Cr0.273Ni0.727 (polycrystal, 25 wt% Cr, for Cr, 1273 to 1623 K) | experimental | diffusion prefactor D0 1.12 cm²/s
Ni (for Au) | experimental | diffusion prefactor D0 0.02 cm²/s
CdTe (p-type, below 480 C, near minimum total pressure, for O) | experimental | diffusion prefactor D0 1e-09 cm²/s
Ti (dilute, for Co, 1193 to 1503 K) | experimental | diffusion prefactor D0 0.012 cm²/s
Mg (hcp, for Mg) | experimental | diffusion prefactor D0 1.25 cm²/s
Zr (polycrystal, β, 96.6% pure, for C, 1373 to 1873 K) | experimental | diffusion prefactor D0 0.0357 cm²/s
Ag0.935Cd0.065 (for Cd, 844 to 1195 K) | experimental | diffusion prefactor D0 0.328 cm²/s
NaCl (sulfate ion as diffusant, for SO4, 813 to 1013 K) | experimental | diffusion prefactor D0 0.065 cm²/s
U (polycrystal, γ, for Ni, 1060 to 1312 K) | experimental | diffusion prefactor D0 0.000536 cm²/s
KBr (for Br, 843 to 973 K) | experimental | diffusion prefactor D0 0.006 cm²/s
Nb0.4Ti0.6 (chemical interdiffusion, smoothed against composition, for Nb, 1273 to 1863 K) | experimental | diffusion prefactor D0 0.0038 cm²/s
Ag0.974Tl0.026 (polycrystal, for Tl, 913 to 1073 K) | experimental | diffusion prefactor D0 0.57 cm²/s
InSb (low concentration limit, for Cu) | experimental | diffusion prefactor D0 0.0009 cm²/s
Al0.9624Zn0.0376 (polycrystal, for Zn, 613 to 893 K) | experimental | diffusion prefactor D0 0.23 cm²/s
SrF2 (Fm-3m, fluorite type, for Sr, 1273 to 1473 K) | experimental | diffusion prefactor D0 10900 cm²/s
Tl (P63/mmc, hcp, for Au, along a, 393 to 499 K) | experimental | diffusion prefactor D0 0.00053 cm²/s
Ni (for W, 1346 to 1668 K) | experimental | diffusion prefactor D0 2.87 cm²/s
Fe (for Cu, 1073 to 1473 K) | experimental | diffusion prefactor D0 3 cm²/s
ZnSiP2 (I-42d, for Cu, 900 to 1100 K) | experimental | diffusion prefactor D0 0.0012 cm²/s
Nb (bcc, high-temperature Arrhenius regime, above room-temperature bend, for H) | experimental | diffusion prefactor D0 0.0005 cm²/s
Fe (Fm-3m, fcc, for C) | experimental | diffusion prefactor D0 0.234 cm²/s
SiO2 (amorphous, vitreous silica, IR Vitreosil, for O2, 1073 to 1323 K) | experimental | diffusion prefactor D0 0.00027 cm²/s
Si (intrinsic doping, inert ambient, for As, 1113 to 1523 K) | experimental | diffusion prefactor D0 13 cm²/s
Fe50.4Co49.6 (polycrystal, bcc, ferromagnetic, for Co, 1023 to 1123 K) | experimental | diffusion prefactor D0 0.0659 cm²/s
Ge (intrinsic, for Ge) | experimental | diffusion prefactor D0 13.6 cm²/s
Fe (Im-3m, ferrite (bcc), for H, 322 to 799 K) | experimental | diffusion prefactor D0 0.0016 cm²/s
Tl (α, hexagonal, for Tl, along c, 420 to 500 K) | experimental | diffusion prefactor D0 0.4 cm²/s
CsF (polycrystal, for Cs, 753 to 913 K) | experimental | diffusion prefactor D0 0.1 cm²/s
ZrN (δ, N composition range varies with temperature, for N, 1623 to 1973 K) | experimental | diffusion prefactor D0 0.06 cm²/s
Pd (bulk self-diffusion, from surface step fluctuations, for Pd) | experimental | diffusion prefactor D0 0.2 cm²/s
KI (for K, 730 to 950 K) | experimental | diffusion prefactor D0 1e-05 cm²/s
Y3Al5O12 (for O, 1333 to 1823 K) | experimental | diffusion prefactor D0 0.0052 cm²/s